When CaCO3 (Pnma, at 587.57 nm, aragonite, greatest principal value, 393 K) is measured, the refractive index is 1.6826.

Researchers measured MgCrO4(H2O)7 (P212121, at 589 nm, orthorhombic, middle principal value) and found that its refractive index is 1.55.

When MgB6O10(H2O)5 (Pbca, at 589 nm, aksaite, greatest principal value) is measured, the refractive index is 1.526.

When Al3(OH)3(PO4)2(H2O)5 (at 589 nm, wavellite, varies between samples, greatest principal value) is measured, the refractive index is 1.545.

Researchers measured (NPF2)3 (at 589 nm, along c axis, least principal value) and found that its refractive index is 1.388.

When SnO2 (P42/mnm, at 589 nm, cassiterite, along extraordinary) is measured, the refractive index is 2.093.

Researchers measured Na3K3(SO4)3 (at 589 nm, along c) and found that its refractive index is 1.495.

Researchers measured MnWO4 (at 852.1 nm, greatest principal value) and found that its refractive index is 2.283.

Researchers measured Na2SO4(H2O)10 (at 589 nm, mirabilite, greatest principal value) and found that its refractive index is 1.397.

Researchers measured AgGaSe2 (I-42d, at 10600 nm, chalcopyrite, along c) and found that its refractive index is 2.558.

When GaP (at 545 nm, average of ten prisms, undoped to 1e18 cm-3 doped, 297.65 K) is measured, the refractive index is 3.4522.

Researchers measured Na2Mn(SO4)2(H2O)2 (P21/c, at 589 nm, greatest principal value) and found that its refractive index is 1.553.